Measured properties

## CoBr2 (298 K)
Experimental results
standard entropy: 135.6 J/(mol K)

## Li (298 K)
Experimental results
standard entropy: 29.09 J/(mol K)

## CuGa2O4 (298 K)
Experimental results
standard entropy: 146.5 J/(mol K)

## GeO (anhydrous black form)
Experimental results
standard entropy: 48.1 J/(mol K)

## UO2(NO3)2(H2O)6 (orthorhombic, 298 K)
Experimental results
standard entropy: 505 J/(mol K)

## MnSi (P213, B20, 298.15 K)
Experimental results
standard entropy: 47.1 J/(mol K)

## CuAl2O4 (298 K)
Experimental results
standard entropy: 111.3 J/(mol K)

## C (Fd-3m, diamond, 298 K)
Experimental results
standard entropy: 2.4 J/(mol K)

## HgO (yellow, 298 K)
Experimental results
standard entropy: 71.1 J/(mol K)

## FeS2 (FeS2 type, 298 K)
Experimental results
standard entropy: 52.93 J/(mol K)

## MgSiO3 (enstatite, 298 K)
Experimental results
standard entropy: 67.74 J/(mol K)

## Mo (Im-3m, bcc, 298 K)
Experimental results
standard entropy: 28.58 J/(mol K)

## Ni (Fm-3m, fcc, 298 K)
Experimental results
standard entropy: 29.796 J/(mol K)

## HgO (yellow, 298 K)
Experimental results
standard entropy: 71.15 J/(mol K)

## CaI2 (298 K)
Experimental results
standard entropy: 140 J/(mol K)

## MgCO3 (298.15 K)
Experimental results
standard entropy: 65.854 J/(mol K)

## Ca2Mg5Si8O22(OH)2 (C2/m, tremolite, 298.15 K)
Experimental results
standard entropy: 548.9 J/(mol K)

## SrCO3 (Pnma, strontianite, 298 K)
Experimental results
standard entropy: 97.1 J/(mol K)

## MgCl2(H2O)2 (298 K)
Experimental results
standard entropy: 179.9 J/(mol K)

## Ti2O3 (α, 298 K)
Experimental results
standard entropy: 78.785 J/(mol K)

## CaSO4 (anhydrous, 298 K)
Experimental results
standard entropy: 106.7 J/(mol K)

## S (Fddd, α (orthorhombic S8), 298 K)
Experimental results
standard entropy: 31.8 J/(mol K)

## CaBr2 (298 K)
Experimental results
standard entropy: 134 J/(mol K)

## Sb (solid III, 298 K)
Experimental results
standard entropy: 45.69 J/(mol K)